Task: give the experimental result for Mn5O8 (C2/m, monoclinic, 293 K).
Answer: density 4.85 g/cm³

Q: What density has been measured for Zn(BO2)2?
A: 4.2 g/cm³.